[measured] Al2O3 (ceramic, 99.9% pure, MgO-doped, under 0.1% porosity): thermal conductivity = 30 W/(m K)
[measured] Zr (P63/mmc, hcp, 800 K): thermal conductivity = 22 W/(m K)
[measured] Ca0.95Yb0.05F2.05 (Fm-3m, fluorite, CaF2 doped with 5% Yb3+): thermal conductivity = 5.2 W/(m K)
[measured] Al2O3 (ceramic, 99.8% Al2O3, bulk density 3.96 g/cm3): thermal conductivity = 30 W/(m K)
[measured] Al2SiO4F2 (topaz, mineral, 273 K): thermal conductivity = 23.4 W/(m K)
[measured] Mn3B4: thermal conductivity = 8.58 W/(m K)
[measured] SiO2 (quartz, along c, 273 K): thermal conductivity = 13.2 W/(m K)
[measured] B (rhombohedral): thermal conductivity = 25 W/(m K)
[measured] Zn (approximate value): thermal conductivity = 113 W/(m K)
[measured] Pu (298 K): thermal conductivity = 6.74 W/(m K)
[measured] YbB6 (293 K): thermal conductivity = 25.1 W/(m K)
[measured] B9C (293 K): thermal conductivity = 4 W/(m K)
[measured] HfN: thermal conductivity = 21.6 W/(m K)
[measured] Si3N4 (P63/m, ceramic, β, dense, Y2O3 additive, gas-pressure sintered at 2273 K): thermal conductivity = 110 W/(m K)
[measured] Ti (polycrystal, commercially pure, 198 K): thermal conductivity = 20.9 W/(m K)
[measured] BeO (ceramic, purity above 99%, 99% dense, 298 K): thermal conductivity = 250 W/(m K)
[measured] TiC (Fm-3m, NaCl type): thermal conductivity = 29 W/(m K)
[measured] Ta (300 K): thermal conductivity = 57.5 W/(m K)
[measured] Al2O3 (ceramic, substrate ceramic of density 3.6 g/cm3): thermal conductivity = 17 W/(m K)
[measured] Yb0.05Y0.95AlO3 (along a, 298 K): thermal conductivity = 7.1 W/(m K)
[measured] Pb (room temperature or 0-100 C mean): thermal conductivity = 34.7 W/(m K)
[measured] SnS (lattice part, before Se alloying, 298 K): thermal conductivity = 3.03 W/(m K)
[measured] Si3N4 (ceramic, 1473 K): thermal conductivity = 9.4 W/(m K)
[measured] Cr (173 K): thermal conductivity = 123.6 W/(m K)